Laboratory data

[measured] CsIO3 (perovskite, cubic perovskite cell): unit cell = a = 4.67 Å
[measured] Tl2Ba2CuO6 (I4/mmm, O6+delta): unit cell = a = 3.866 Å, c = 23.239 Å
[measured] FeNa5S4 (Na5GaO4 type): unit cell = a = 11.947 Å, b = 7.091 Å, c = 21.54 Å
[measured] MoTc (Pm-3n, Cr3Si type (A15)): unit cell = a = 4.934 Å
[measured] N2 (P63/mmc, hcp, 35 to 63 K): unit cell = a = 4.03 Å, c = 6.67 Å
[measured] KBeF3 (orthorhombic): unit cell = a = 4.53 Å, b = 12.22 Å, c = 5.53 Å
[measured] NaZr2(PO4)3 (R-3c, rhombohedral): unit cell = a = 8.804 Å, c = 22.759 Å
[measured] Li14Zn0.5(Ge0.75P0.25O4)4 (powder, γII-Li3PO4 type): unit cell = a = 10.79 Å, b = 6.215 Å, c = 5.115 Å
[measured] CdGeP2 (tetragonal): unit cell = a = 5.743 Å, c = 10.774 Å
[measured] Ni0.2Mg0.8Fe2O4 (Fd-3m, powder, spinel, 298 K): unit cell = a = 8.363 Å
[measured] Na2AuAs (orthorhombic, Na2AuSb type): unit cell = a = 8.871 Å, b = 7.129 Å, c = 5.76 Å
[measured] PdP3 (Im-3, powder, skutterudite): unit cell = a = 7.705 Å
[measured] Fe3C (cohenite): unit cell = a = 5.09 Å, b = 6.748 Å, c = 4.523 Å
[measured] Rb2PdBr6 (Fm-3m, K2PtCl6 type, cubic): unit cell = a = 10.38 Å
[measured] Cu0.05Mg0.95Cr2O4 (Fd-3m, polycrystal, spinel): unit cell = a = 8.34 Å
[measured] FeSiW2: unit cell = a = 9.283 Å, b = 7.817 Å, c = 4.755 Å
[measured] CoMn2O4 (tetragonal spinel, pseudocubic spinel cell, 298 K): unit cell = c = 9.31 Å
[measured] Mn8S2Be6Si6O24 (P-43n, helvite): unit cell = a = 8.291 Å
[measured] LaFe0.5V0.5O3 (GdFeO3 type, Pbnm setting): unit cell = c = 7.852 Å
[measured] Cu2Ti (orthorhombic): unit cell = a = 4.363 Å, b = 7.977 Å, c = 4.478 Å
[measured] NpF3 (P-3c1, LaF3 type): unit cell = a = 7.129 Å, c = 7.288 Å
[measured] GeV4Se8 (cubic): unit cell = a = 10.139 Å
[measured] Ni0.612P0.027Sn0.361 (P63/mmc, Ni3Sn2 HT, InNi2 type, composition from microprobe): unit cell = a = 4.074 Å, c = 5.158 Å
[measured] Ca2Al4Si4O15(OH)2(H2O)4 (partheite): unit cell = a = 21.59 Å